According to lab measurements, La2O3 (P-3m1, A-rare earth structure) has a melting point of 2300 °C. According to lab measurements, InP (congruent, under 27 atm dissociation pressure) has a melting point of 1060 °C. In the laboratory, HgTe (read from CdTe-HgTe liquidus) shows a melting point of 666 °C. In the laboratory, Se (trigonal, approximate) shows a melting point of 220 °C. In the laboratory, Ga2O3 shows a melting point of 1810 °C. In the laboratory, Te (crystalline) shows a melting point of 450 °C. According to lab measurements, Cs3AlF6 (congruent) has a melting point of 825 °C. In the laboratory, LiBH4 (hexagonal) shows a melting point of 280 °C.